Measured properties

Experiments find that S (rhombic, 273 to 327 K) has a heat capacity of 5.54 cal/(mol K).
Experiments find that LiF (mean over range, 273 to 293 K) has a heat capacity of 9.67 cal/(mol K).
Experiment gives La2(MoO4)3 (mean over range, 273 to 297 K) a heat capacity of 86.4 cal/(mol K).
Experiments find that NdSe (298 K) has a heat capacity of 11.797 cal/(mol K).
Experiment gives K2Zn(CN)4 (277 to 319 K) a heat capacity of 57.4 cal/(mol K).
Experiments find that LaS (298 K) has a heat capacity of 11.498 cal/(mol K).
Experiments find that WO3 (298 K) has a heat capacity of 17.48 cal/(mol K).
Experiments find that As (grey, 298 K) has a heat capacity of 5.89 cal/(mol K).
Experiment gives TeCl4 (constant Cp from heat content, 298-497 K, 298 K) a heat capacity of 33.2 cal/(mol K).
Experiment gives MnTe (298 K) a heat capacity of 17.4 cal/(mol K).
Experiment gives La2(SO4)3(H2O)9 (mean over range, 273 to 319 K) a heat capacity of 151.7 cal/(mol K).
Experiment gives Al2O3 (mean value over a temperature interval, 299 K) a heat capacity of 20.47 cal/(mol K).